compound, source, elastic constant C12 [GPa]
ZnS (cubic), experimental, 61.3
"H2O (ice, 200 K)", experimental, 7.25
"In (tetragonal, adiabatic, 298 K)", experimental, 40.1
InSb (150 K), experimental, 36.98
"LiH (adiabatic, 77 K)", experimental, 13.9
"Pu0.98Ga0.02 (Fm-3m, δ (fcc), 0.6 wt% Ga, from phonon dispersion slopes near zone centre)", experimental, 25.5
KBr (293 K), experimental, 5.5
"Ag (fcc, 298 K)", experimental, 89.7
"Re (hexagonal, 298 K)", experimental, 275.3
"CdSe (P63mc, B4 (α-ZnS type), 298 K)", experimental, 46.09
ZnO (300 K), experimental, 117.7
RbBr (300 K), experimental, 4.93